| formula | bond length [Å], experimental |
|---|---|
| CdSe (for Cd-Se) | 2.6 |
| MgB2 (P6/mmm, AlB2 type, for B-B) | 1.8 |
| BN (hexagonal, graphite-like, within layers, for B-N) | 1.4 |
| Fe (ccp, for Fe-Fe, 1189 K) | 2.6 |
| Si (approximate value, for Si-Si) | 2.4 |
| MoCl3 (for Mo-Cl) | 2.5 |
| K2PtCl6 (cubic, for Pt-Cl) | 2.3 |
| ErSCl (Pmmn, FeOCl type, S and Cl sites assigned by structural analogy, for Er-Cl) | 2.6 |
| K2Mo8O16 (Mo(2)-O(2), distorted clusters, for Mo-O) | 2.1 |
| K2Mo8O16 (Mo(1)-O(2'), regular clusters, for Mo-O) | 2.1 |
| Se (R-3, rhombohedral, for Se-Se) | 2.4 |
| Ho4(Si3O10)(SiO4) (triclinic, average over 8-coordinate Ho sites, for Ho-O) | 2.4 |
| Cs2CuCl4 (Pnma, for Cs-Cl) | 3.4 |
| CaCO3 (Pnma, aragonite, for C-O) | 1.3 |
| K4Nb6Cl18 (within Nb6 octahedral cluster, for Nb-Nb) | 2.9 |
| Na2CuF4 (shortest equatorial bonds of elongated CuF6 octahedron, for Cu-F) | 1.9 |
| PbCuSO4(OH)2 (equatorial Cu-O in elongated CuO6 octahedron, for Cu-O) | 2 |
| KNb8O14 (mean, inner O ligand, for Nb-O) | 2.1 |
| Al2SiO5 (sillimanite, mean of six, M1 site, for Al-O) | 1.9 |
| Ag (Fm-3m, fcc, for Ag-Ag, 298 K) | 2.9 |
| Cd(SCN)2 (for Cd-N) | 2.2 |
| Mg2SiO4 (Fd-3m, spinel (γ), average over polyhedra, for Si-O, 298 K) | 1.7 |
| Al2SiO4F2 (topaz, mean of four Al-O, octahedral Al, for Al-O) | 1.9 |
| MgF2 (rutile type, four of the six M-X bonds, for Mg-F) | 2 |